{"formula": "Nd2CuO4 (T', ordering of Nd sublattice, not Cu)", "source": "lab-measured", "Néel temperature [K]": 1.3}
{"formula": "HoCrO3", "source": "lab-measured", "Néel temperature [K]": 141.3}
{"formula": "Mn2As", "source": "lab-measured", "Néel temperature [K]": 583}
{"formula": "Ag0.5Ga0.5Cr2Se4", "source": "lab-measured", "Néel temperature [K]": 40}
{"formula": "K2Fe(Cl0.7Br0.3)5(H2O)", "source": "lab-measured", "Néel temperature [K]": 15.2}
{"formula": "Pr2O2Bi (polycrystal)", "source": "lab-measured", "Néel temperature [K]": 15}
{"formula": "Mn0.80Pd1.20", "source": "lab-measured", "Néel temperature [K]": 613}
{"formula": "Mn (γ (fcc), approximate)", "source": "lab-measured", "Néel temperature [K]": 480}